Values from experiment

| composition | static permittivity, experimental |
|---|---|
| MnTiO3 (ceramic, at microwave frequency) | 20 |